Reported measurements

Q: What melting point has been measured for SrAl2Si2O8?
A: 1935 K.

Task: give the experimental result for Se (gray, hexagonal).
Answer: melting point 493 K